Values from experiment

## Mg2Pb (508 K)
Experimental results
density: 5 g/cm³

## Ru2B3 (hexagonal, theoretical density from lattice)
Experimental results
density: 8.3 g/cm³

## Sn (β (white), 293 K)
Experimental results
density: 7.3 g/cm³

## Ta3B2 (P4/mbm, D5a, tetragonal)
Experimental results
density: 15 g/cm³

## SrCl2(H2O)6 (trigonal)
Experimental results
density: 1.9 g/cm³

## SrTiO3 (specific gravity)
Experimental results
density: 5.1 g/cm³

## KBr0.75(CN)0.25 (orientationally disordered crystal)
Experimental results
density: 2.5 g/cm³

## Hg (rhombohedral, 234.35 K)
Experimental results
density: 14 g/cm³

## Mg(BO2)(OH) (szaibelyite, natural sample, about 1.5% impurities)
Experimental results
density: 2.6 g/cm³

## W0.74Re0.26 (polycrystal)
Experimental results
density: 20 g/cm³

## KCN
Experimental results
density: 1.6 g/cm³

## Fe0.945O (wüstite, 298 K)
Experimental results
density: 5.7 g/cm³

## AgI (298 K)
Experimental results
density: 5.7 g/cm³

## Cd (given as specific gravity)
Experimental results
density: 8.6 g/cm³

## InN (wurtzite)
Experimental results
density: 6.9 g/cm³

## Al(OH)3 (doyleite)
Experimental results
density: 2.5 g/cm³

## Li2B4O7 (I41cd, diomignite, natural mineral, directly measured)
Experimental results
density: 2.4 g/cm³

## HBO2
Experimental results
density: 1.8 g/cm³

## C (amorphous, film, ta-C, 88% sp3, hydrogen-free)
Experimental results
density: 3.3 g/cm³

## AgAsS2 (C2/c, smithite, calculated from measured cell)
Experimental results
density: 4.9 g/cm³

## MgHPO4(H2O)3 (newberyite, specific gravity)
Experimental results
density: 2.1 g/cm³

## NaCl (Fm-3m, halite (rock salt))
Experimental results
density: 2.2 g/cm³

## NbO (NaCl-related)
Experimental results
density: 7.3 g/cm³

## Rb2S5 (orthorhombic, 288 K)
Experimental results
density: 2.6 g/cm³